Experimental results

Q: What Néel temperature has been measured for CaRhO3 (Cmcm, post-perovskite)?
A: 90 K.

Q: What Néel temperature has been measured for NiO (bulk)?
A: 520 K.

Q: What Néel temperature has been measured for Tb?
A: 230 K.

Q: What Néel temperature has been measured for TbCoSi2 (Cmcm, CeNiSi2 type)?
A: 18 K.

Task: give the experimental result for DyFeO3 (orthoferrite).
Answer: Néel temperature 645 K

Q: What Néel temperature has been measured for MnTiO3 (R-3, ilmenite)?
A: 64 K.

Q: What Néel temperature has been measured for BaCu2Si2O7?
A: 8 K.

Task: give the experimental result for FeO(OH) (goethite, approximate).
Answer: Néel temperature 373 K

Q: What Néel temperature has been measured for Na2CoSiO4?
A: 4 K.

Q: What Néel temperature has been measured for NpAs?
A: 172 K.

Q: What Néel temperature has been measured for Na2NiAlF7?
A: 18 K.

Task: give the experimental result for Dy (P63/mmc, hcp, helical antiferromagnetic order between 85 and 179 K).
Answer: Néel temperature 179 K

Q: What Néel temperature has been measured for UN (cubic)?
A: 53 K.

Task: give the experimental result for Mn0.65Fe0.35Ge (P213, B20, helimagnetic ordering temperature).
Answer: Néel temperature 150 K

Task: give the experimental result for PrCrO3.
Answer: Néel temperature 239 K

Q: What Néel temperature has been measured for Ca2NdRuO6 (double perovskite)?
A: 12 K.

Q: What Néel temperature has been measured for ScMnO3 (hexagonal)?
A: 130 K.

Q: What Néel temperature has been measured for CeIn3 (Pm-3m, AuCu3 type, bulk, approximate)?
A: 10 K.

Task: give the experimental result for La0.25Ca0.75MnO3.
Answer: Néel temperature 150 K

Q: What Néel temperature has been measured for BiFeO3 (approximate)?
A: 650 K.

Task: give the experimental result for FeOOH (β).
Answer: Néel temperature 295 K

Task: give the experimental result for HoB6.
Answer: Néel temperature 5.6 K

Task: give the experimental result for Ho0.95Y0.05Rh2Si2 (upper transition TN1, c-axis moment component).
Answer: Néel temperature 29 K

Task: give the experimental result for HgCr2S4 (marked meta in source).
Answer: Néel temperature 25 K

Task: give the experimental result for MnNb2O6 (Pbcn, columbite).
Answer: Néel temperature 4.4 K

Q: What Néel temperature has been measured for CePdSi3 (I4mm, BaNiSn3 type, highest of two magnetic transitions)?
A: 5.2 K.

Q: What Néel temperature has been measured for Fe3(PO4)2(H2O)8 (long-range order)?
A: 8.8 K.

Task: give the experimental result for Cr3B7O13Br.
Answer: Néel temperature 50 K

Q: What Néel temperature has been measured for MnAu3 (ordered)?
A: 145 K.

Task: give the experimental result for CePd2Ga (Pnma, YPd2Si type, approximate, from resistivity kink).
Answer: Néel temperature 3 K

Q: What Néel temperature has been measured for La2Cu2O5?
A: 137 K.

Q: What Néel temperature has been measured for FeCl2 (metamagnet)?
A: 24 K.